[measured] ZnSe (visible light, region of no absorption): refractive index = 2.66
[measured] NiSO4(H2O)6 (at 486 nm, tetragonal, relative to air, along c): refractive index = 1.493
[measured] Be3Al2Si6O18 (P6/mcc, at 589 nm, beryl, natural emerald, Muzo, Colombia, mean, along c): refractive index = 1.57
[measured] CaB2Si2O8 (at 671 nm, danburite, least principal value): refractive index = 1.628
[measured] PbFe2(AsO4)2(OH)2 (Cccm, at 589 nm, carminite, least principal value): refractive index = 2.05
[measured] CaSiO3 (at 589 nm, wollastonite (-1T), triclinic, least principal value): refractive index = 1.619
[measured] Ca(UO2)2(PO4)2(H2O)2 (Pmmm, at 589 nm, meta-autunite (8 A hydrate), orthorhombic, in the basal plane): refractive index = 1.63
[measured] Cr (film, at 550 nm): refractive index = 2.48
[measured] AgGaSe2 (I-42d, at 10600 nm, chalcopyrite): refractive index = 2.57
[measured] InPS4 (at 577 nm, along c): refractive index = 2.4518
[measured] NH4HCO3 (at 589 nm, least principal value, 298 K): refractive index = 1.423
[measured] CaFe3Si2O8(OH) (at 589 nm, ilvaite, mineral): refractive index = 1.9